Experimental results

Al2O3 (P-4m2, powder, δ) by measurement -> unit cell a = 5.599 Å, c = 23.657 Å
LiSiON (wurtzite-related) by measurement -> unit cell a = 5.199 Å, b = 6.389 Å, c = 4.74 Å
GdIH0.80 (P63mc, 2s) by measurement -> unit cell a = 3.982 Å, c = 20.832 Å
Si (boron-doped, 2.6e19 cm-3) by measurement -> unit cell a = 5.428 Å
Si3N4 (β, hexagonal) by measurement -> unit cell a = 7.604 Å, c = 2.908 Å
NaCl by measurement -> unit cell a = 5.6 Å
Zn(CN)2 (Pn-3m, anticuprite) by measurement -> unit cell a = 5.905 Å
Cd0.9In0.1V0.1Cr1.9S4 (Fd-3m, spinel) by measurement -> unit cell a = 10.259 Å
VN (fcc) by measurement -> unit cell a = 4.118 Å
Nd2Fe14BH3.8 (P42/mnm, 298 K) by measurement -> unit cell a = 8.919 Å, c = 12.345 Å
Yb2Si2O7 (C-type (thortveitite)) by measurement -> unit cell a = 6.789 Å, c = 4.682 Å
Na8Eu2(Si2Se6)2 (monoclinic) by measurement -> unit cell a = 7.09 Å, b = 12.228 Å, c = 7.95 Å
ZnFe2O4 (Fd-3m, spinel) by measurement -> unit cell a = 8.437 Å
La3Lu2Ga3O12 (Ia-3d) by measurement -> unit cell a = 12.93 Å
Cd4GeSe6 (monoclinic) by measurement -> unit cell b = 7.38 Å
EuEr2S4 (I-43d, powder, Th3P4 type) by measurement -> unit cell a = 8.42 Å
CuDy3SiS7 (hexagonal) by measurement -> unit cell c = 5.658 Å
MoB2 (P6/mmm, C32, 68 at% B) by measurement -> unit cell a = 3.04 Å, c = 3.06 Å
Al2MgC2 (P-3m1) by measurement -> unit cell c = 5.8 Å
K2TaCl6 (tetragonal) by measurement -> unit cell a = 9.01 Å, c = 12.43 Å
EuB6 (Pm-3m, cubic) by measurement -> unit cell a = 4.185 Å
MgAlBO4 (sinhalite) by measurement -> unit cell a = 4.328 Å, b = 9.878 Å, c = 5.675 Å
Na2S2 (P63/mmc, β, Li2O2 type) by measurement -> unit cell a = 4.494 Å, c = 10.228 Å
ErRu1.1Sn3.6 (tetragonal, approximate composition) by measurement -> unit cell a = 13.73 Å, c = 9.671 Å
Ca2MnO3.7F0.3 (I4/mmm, powder, K2NiF4 type, along a, 298 K) by measurement -> unit cell a = 3.719 Å
LiY9(SiO4)6O2 (P63/m, apatite) by measurement -> unit cell a = 9.329 Å, c = 6.713 Å
TiN0.22 by measurement -> unit cell a = 2.97 Å, c = 4.78 Å
Sn (β (white), tetragonal) by measurement -> unit cell a = 5.83 Å, c = 3.18 Å
Te(OH)6 (powder, monoclinic) by measurement -> unit cell a = 6.495 Å, b = 9.32 Å, c = 11.393 Å
Pb3Cl2(SeO3)2 (wangkuirenite, monoclinic) by measurement -> unit cell a = 13.427 Å, b = 5.583 Å, c = 13.002 Å
Pb5S2I6 (monoclinic) by measurement -> unit cell b = 4.45 Å
In2O3 (bcc) by measurement -> unit cell a = 10.118 Å